Measured properties

Al (initial alloy 5.5-11.0 at% Mg, for Mg, 668 to 850 K) was studied experimentally, and its diffusion prefactor D0 equals 0.12 cm²/s.
Ta (bcc, dilute limit, for T) was studied experimentally, and its diffusion prefactor D0 equals 0.00038 cm²/s.
As measured, Fe0.85S (P63/mmc, NiAs type, for Fe, in the basal plane, 623 to 970 K) is found to have a diffusion prefactor D0 of 0.0033 cm²/s.
As measured, Si (intrinsic, for P, 1223 to 1473 K) is found to have a diffusion prefactor D0 of 5.3 cm²/s.
Th (dilute, below 1970 K, for N) was studied experimentally, and its diffusion prefactor D0 equals 0.0021 cm²/s.
As measured, NbC (for C, 1920 to 3110 K) is found to have a diffusion prefactor D0 of 0.0149 cm²/s.
As measured, Cr0.295Ni0.705 (polycrystal, for Fe, 1286 to 1536 K) is found to have a diffusion prefactor D0 of 1.475 cm²/s.
As measured, TiSi2 (film, lattice diffusion, for As) is found to have a diffusion prefactor D0 of 5e-06 cm²/s.
Ti (polycrystal, β, low-energy term of two-exponential fit, for Cr, 1243 to 1923 K) was studied experimentally, and its diffusion prefactor D0 equals 0.0074 cm²/s.
Si (singly positive defect component, equilibrium, for Al) was studied experimentally, and its diffusion prefactor D0 equals 2480 cm²/s.
As measured, Ti (polycrystal, β, high-energy term of two-exponential fit, for Co, 1183 to 1923 K) is found to have a diffusion prefactor D0 of 16 cm²/s.
As measured, Fe (self-diffusion, for Fe, 1184 to 1665 K) is found to have a diffusion prefactor D0 of 0.43 cm²/s.
Ge (pure, compiled from three investigations, for Ge) was studied experimentally, and its diffusion prefactor D0 equals 10.8 cm²/s.
Th (Fm-3m, α, fcc, for N, 1173 to 1673 K) was studied experimentally, and its diffusion prefactor D0 equals 0.0021 cm²/s.
As measured, ZnTe (for Zn, 1053 to 1223 K) is found to have a diffusion prefactor D0 of 14 cm²/s.
Cu0.96Al0.04 (for Al) was studied experimentally, and its diffusion prefactor D0 equals 0.0455 cm²/s.